compound & method & melting point [°C] \\
\hline
PdSb2 & experiment & 680 \\
Ba2.62Pb1.38Sb4S10 (monoclinic, congruent) & experiment & 749 \\
H3BO3 (metastable, begins losing water at lower temperature) & experiment & 171 \\
MnP (orthorhombic) & experiment & 1147 \\
TeO2 (paratellurite) & experiment & 733 \\
VN & experiment & 2180 \\
PrPO4 & experiment & 1938 \\
Y & experiment & 1508 \\
Cs3ErF6 (congruent) & experiment & 1048 \\
PbI2 & experiment & 400 \\
NaCl (cubic) & experiment & 802.02 \\
TiC (Fm-3m, NaCl type) & experiment & 3160 \\
KNbCl6 & experiment & 394.2 \\
SiO2 (cubic) & experiment & 1713 \\
Tl2GeSe3 (incongruent) & experiment & 441 \\
P4O6S4 (tetragonal) & experiment & 102 \\
Mn2Sb (P4/nmm, tetragonal) & experiment & 948 \\
TlF & experiment & 326 \\
GaSb (cubic) & experiment & 710 \\
NaHS(H2O)3 (orthorhombic) & experiment & 22 \\
Co(NO3)2(H2O)6 (approximate) & experiment & 55 \\
Pd0.5Ag0.5 & experiment & 1285 \\
Ca2V2O7 & experiment & 1015 \\
NaI & experiment & 654 \\